Laboratory data

compound & method & band gap [eV] \\
\hline
YTiO3 (Mott insulating phase, approximate) & experiment & 1.0 \\
Zn0.72Cd0.28Se0.92Te0.08 (film, low temperature, epitaxial layer, photocurrent spectra) & experiment & 2.36 \\
Dy2O3 & experiment & 4.8 \\
Mg0.5Zn0.5O (film) & experiment & 4.5 \\
Cs3Sb2Br9 (trigonal) & experiment & 2.36 \\
Si (near 0 K, 0 K) & experiment & 1.17 \\
CdGeP2 (I-42d, chalcopyrite, direct, 298 K) & experiment & 1.72 \\
TiO2 (I41/amd, anatase, crystalline counterpart of passive film) & experiment & 3.2 \\